Measured properties

By experiment, one obtains for Nd (from measurements near half the Debye temperature) a Debye temperature of 150 K.

By experiment, one obtains for La (calorimetric) a Debye temperature of 132 K.

By experiment, one obtains for Ni (from room-temperature elastic moduli, elastic, 298 K) a Debye temperature of 471 K.

Measurements on Al (approximate, fit to specific heat, calorimetric) yield a Debye temperature of 390 K.

Measurements on Cu (from about half the Debye temperature up to it, calorimetric) yield a Debye temperature of 320 K.

Measurements on AgGaTe2 (extrapolated to 0 K) yield a Debye temperature of 182 K.

By experiment, one obtains for Li (Im-3m, bcc, from specific heat between θ/2 and θ, calorimetric) a Debye temperature of 360 K.

Measurements on Cu (from specific heat at very low temperatures, calorimetric) yield a Debye temperature of 348 K.